compound	density (experimental) [g/cm³]
As2S2 (α, 293 K)	3.51
K2HgSnSe4 (tetragonal, X-ray density)	5.237
NaI (given as specific gravity)	3.667
Pr12Ga4Sb23 (orthorhombic, calculated from X-ray cell)	7.236
Pt (polycrystal, medium wire)	21.275
Cu3Sn (orthorhombic Cu3Ti type)	8.9
HgTe (F-43m, coloradoite, natural mineral, specific gravity)	8.07
Mg3Si4O10(OH)2 (talc, mineral specific gravity)	2.8